Reported measurements

formula & method & linear thermal expansion coefficient [10⁻⁶/K] \\
\hline
NbBe12 (mean, 80-1800 F, 300 to 1255 K) & experiment & 14.9 \\
As2S3 (amorphous, 300 K) & experiment & 24.6 \\
SiO2 (α-quartz, along c) & experiment & 7.97 \\
GaN (P63mc, wurtzite, in the basal plane, 700 to 750 K) & experiment & 6.2 \\
VC0.87 (cubic, 298 to 1273 K) & experiment & 7.25 \\
Ca (polycrystal, 223 K) & experiment & 20.9 \\
PuO2 (1200 K) & experiment & 12.27 \\
KH2PO4 (along c, 300 K) & experiment & 42 \\
CaAl4O7 (grossite) & experiment & 4.1 \\
Lu2W3O12 (orthorhombic, along c, 473 to 1073 K) & experiment & -5.74 \\
CaF2 (cubic, 293 to 1273 K) & experiment & 26.5 \\
S (natural, from Sicily, 313 K) & experiment & 64.13 \\
Al6Si2O13 (orthorhombic, along c, 573 to 1173 K) & experiment & 5.8 \\
HoBi (300 K) & experiment & 10.5 \\
Re (293 to 2273 K) & experiment & 7.29 \\
As40S60 (amorphous) & experiment & 21.4 \\
Al (Fm-3m, fcc) & experiment & 23.3 \\
V (2000 K) & experiment & 17.2 \\
AlNi (provisional evaluated values, 100 K) & experiment & 9.4 \\
HfO2 (monoclinic, along b, 301 to 535 K) & experiment & 0 \\
UO2 (cubic) & experiment & 11.2 \\
Mn (293 K) & experiment & 22.1 \\
LiH (Fm-3m, NaCl type, 6Li isotope, 83 to 298 K) & experiment & 21 \\
Ta0.901W0.099 (well-annealed alloy, provisional values, 2200 K) & experiment & 9.4 \\